Measured properties

compound	resistivity (measured) [μΩ cm]
HoB12 (Fm-3m, UB12 type, 293 K)	14.7
Pu0.934Ga0.066 (δ, 573 K)	110
Lu (P63/mmc, hcp)	56
Ag (conductivity, rounded)	1.7